Some typical values of the band gap are 2.3 eV for Os2Si3, 0.4 eV for OsP4, 0 eV for YOs4P12, 0.3 eV for CeOs4P12, 0 eV for Os2Sc, 0 eV for RbOs2O6, 0 eV for SrOs4As12, 0 eV for OsBe2, 0 eV for OsW2 and 0 eV for YOs3B2.